[measured] Dy (P63/mmc, hcp, along a): unit cell = a = 3.591 Å